Laboratory data

| compound | bond length [Å], measured |
|---|---|
| Zn(N2H4)2Cl2 (C2/m, for Zn-Cl) | 2.58 |
| Pd (fcc, for Pd-Pd) | 2.77 |
| CuUO4 (equatorial Cu-O in elongated CuO6 octahedron, for Cu-O) | 1.95 |
| BAs (zincblende, for B-As) | 2.07 |
| Ir3Ge7 (Ir3Ge7 type, cI40, for Ge-Ge) | 2.725 |
| Mg2Si (antifluorite, for Mg-Si) | 2.74 |
| Rh2O3 (R-3c, corundum, mean M-O distance, six-coordinate metal, for Rh-O) | 2.03 |
| NpBi (Fm-3m, NaCl type (B1), for Np-Bi) | 3.185 |
| SrMnO3 (P63/mmc, α, hexagonal four-layer, for Mn-O) | 1.88 |
| NbCl4 (for Nb-Nb) | 3.06 |
| TlF (distorted NaCl type, mean of four nearest neighbours, for Tl-F) | 2.58 |
| CaB6 (Pm-3m, CaB6 type, for B-B) | 1.72 |
| UO (Fm-3m, NaCl type (B1), for U-O) | 2.447 |
| Xe (Fm-3m, fcc (A1), for Xe-Xe, 88 K) | 4.382 |
| Ni80P20 (amorphous, film, asymmetric line shape fit, for P-Ni, 78 K) | 2.23 |
| Y2O3 (cubic, Y on C2 site, shortest of three distances, for Y-O) | 2.249 |